Values from experiment

- PrH2 (polycrystal): Curie-Weiss temperature (lab-measured) -33 K
- CoTiO3 (R-3, ilmenite): Curie-Weiss temperature (lab-measured) -4.5 K
- Na2NiAlF7 (powder): Curie-Weiss temperature (lab-measured) -25 K
- Pr0.4Nd0.6Al2: Curie-Weiss temperature (lab-measured) 51 K
- DyPd2Si (Pnma, Fe3C type): Curie-Weiss temperature (lab-measured) 6 K
- CsCr0.98Al0.02F4 (P-62m, polycrystal, Curie-Weiss fit above 250 K): Curie-Weiss temperature (lab-measured) -141 K
- CrClLaNb2O7 (polycrystal, fit above 175 K): Curie-Weiss temperature (lab-measured) -61 K
- Ba2MnWO6 (Fm-3m, double perovskite): Curie-Weiss temperature (lab-measured) -64 K
- Cr0.009Au0.991 (approximate, spin-glass alloy): Curie-Weiss temperature (lab-measured) -5 K
- Yb2Ti2O7 (pyrochlore, approximate): Curie-Weiss temperature (lab-measured) 0.6 K
- NiPS3: Curie-Weiss temperature (lab-measured) -712 K
- Lu0.976Ho0.024Ni2B2C (Curie-Weiss fit above 250 K, in the basal plane): Curie-Weiss temperature (lab-measured) 20 K